According to lab measurements, InP (undoped semi-insulating, 300 K) has a zone-centre LO phonon of 344.5 cm⁻¹.
According to lab measurements, InN (P63mc, film, wurtzite, E1; n-type sample, possibly plasmon-coupled) has a zone-centre LO phonon of 593 cm⁻¹.
In the laboratory, GaN (P63mc, wurtzite, A1) shows a zone-centre LO phonon of 736 cm⁻¹.
According to lab measurements, ZnTe (F-43m, sphalerite) has a zone-centre LO phonon of 202 cm⁻¹.
According to lab measurements, GaP (F-43m, zincblende, 298 K) has a zone-centre LO phonon of 402 cm⁻¹.
In the laboratory, SiC (F-43m, 3C, 298 K) shows a zone-centre LO phonon of 971 cm⁻¹.
According to lab measurements, CdS (P63mc, wurtzite, A1 (E parallel to c)) has a zone-centre LO phonon of 305 cm⁻¹.
In the laboratory, Al0.14Ga0.86As (AlAs-like mode) shows a zone-centre LO phonon of 369 cm⁻¹.
According to lab measurements, AlN (P63mc, wurtzite, A1, zero-pressure intercept of linear pressure fit) has a zone-centre LO phonon of 888 cm⁻¹.
According to lab measurements, RbCl (at 77 or 295 K) has a zone-centre LO phonon of 171 cm⁻¹.
In the laboratory, CdSe (P63mc, wurtzite, A1 (E parallel to c)) shows a zone-centre LO phonon of 211 cm⁻¹.
According to lab measurements, C has a zone-centre LO phonon of 1332 cm⁻¹.
In the laboratory, InSb shows a zone-centre LO phonon of 191.3 cm⁻¹.
According to lab measurements, LiH has a zone-centre LO phonon of 1114 cm⁻¹.
According to lab measurements, SrO has a zone-centre LO phonon of 487 cm⁻¹.
In the laboratory, CeO2 (Fm-3m, fluorite) shows a zone-centre LO phonon of 585 cm⁻¹.
According to lab measurements, ZnS has a zone-centre LO phonon of 367 cm⁻¹.
In the laboratory, CsI (Pm-3m, CsCl type) shows a zone-centre LO phonon of 91 cm⁻¹.
According to lab measurements, SrF2 has a zone-centre LO phonon of 374 cm⁻¹.
According to lab measurements, CdS (P63mc, wurtzite, E1, 77 K) has a zone-centre LO phonon of 305 cm⁻¹.
In the laboratory, GaN (P63mc, film, wurtzite, A1, Mg-doped p-type) shows a zone-centre LO phonon of 734.2 cm⁻¹.
According to lab measurements, InP has a zone-centre LO phonon of 350 cm⁻¹.
According to lab measurements, InP (seen by magnetophonon resonance in GaInAs-InP superlattice) has a zone-centre LO phonon of 349 cm⁻¹.
According to lab measurements, ZnSe (F-43m, zincblende) has a zone-centre LO phonon of 254 cm⁻¹.
In the laboratory, ZnTe (F-43m, zincblende) shows a zone-centre LO phonon of 208 cm⁻¹.
In the laboratory, AlSb (300 K) shows a zone-centre LO phonon of 338 cm⁻¹.
According to lab measurements, KCl (Fm-3m, NaCl type) has a zone-centre LO phonon of 214 cm⁻¹.
In the laboratory, SiC (F-43m, film, 3C, n-type film on Si(100), 298 K) shows a zone-centre LO phonon of 970 cm⁻¹.
According to lab measurements, PbTe (temperature-independent) has a zone-centre LO phonon of 114 cm⁻¹.
According to lab measurements, CaSe has a zone-centre LO phonon of 220 cm⁻¹.
According to lab measurements, AlN (P63mc, wurtzite, polar optical phonon) has a zone-centre LO phonon of 910 cm⁻¹.
According to lab measurements, GaAs (4.2 K) has a zone-centre LO phonon of 297.3 cm⁻¹.